Laboratory data

## AgGaS2 (at 10000 nm, in the basal plane, 293 K)
Experimental results
refractive index: 2.3548

## KAl3Si3O10(OH)2 (at 589 nm, muscovite, least principal value)
Experimental results
refractive index: 1.552

## Ca(UO2)3(CO3)4(H2O)3 (at 589 nm, fontanite, greatest principal value)
Experimental results
refractive index: 1.71

## K2Nb1.88Ti0.10Zr0.02Si4O13.88F0.12 (P4bm, at 589 nm, rippite, in the basal plane)
Experimental results
refractive index: 1.738

## CaP2O6 (at 589 nm, least principal value)
Experimental results
refractive index: 1.573

## BaTiO3 (ceramic, at 2200 nm, 298 K)
Experimental results
refractive index: 2.4

## Ca2(CO3)F2 (Pbcn, at 589 nm, brenkite, middle principal value)
Experimental results
refractive index: 1.59

## MgHBO3 (C2221, at 589 nm, szaibelyite, greatest principal value)
Experimental results
refractive index: 1.65

## AlN (film, at 632.8 nm, as-deposited by reactive sputtering, contains oxygen impurity)
Experimental results
refractive index: 1.98

## Al4(PO4)3(OH)3 (C2/c, at 589 nm, trolleite, middle principal value)
Experimental results
refractive index: 1.639

## Al2SiO5 (P-1, at 589 nm, kyanite (disthene), mean refractive index over directions)
Experimental results
refractive index: 1.72

## InSb (F-43m, sphalerite)
Experimental results
refractive index: 3.96